Experimental results

## SiC (F-43m, 3C, along [011])
Experimental results
Young's modulus: 463 GPa

## Ta (bcc, approximate value)
Experimental results
Young's modulus: 186 GPa

## Si
Experimental results
Young's modulus: 155 GPa

## Si (derived from measured elastic constants, along [100])
Experimental results
Young's modulus: 130 GPa